Laboratory data

- CuInGeS4 (tetragonal, incongruent): melting point (measured) 835 °C
- PtSb2: melting point (measured) 1230 °C
- ZrO2: melting point (measured) 2687 °C
- Pb4SiO6 (incongruent, approximate): melting point (measured) 725 °C
- Bi6B10O24 (congruent): melting point (measured) 722 °C
- Sb (alpha (grey), rhombohedral): melting point (measured) 630.5 °C
- ZrO2 (approximate value): melting point (measured) 2700 °C
- RbOH: melting point (measured) 385 °C
- Al (commercial purity, 99.0% Al): melting point (measured) 660 °C
- GdB6 (cubic, CsCl type): melting point (measured) 2510 °C
- ClO2 (solid): melting point (measured) -59 °C
- FeO: melting point (measured) 1355 °C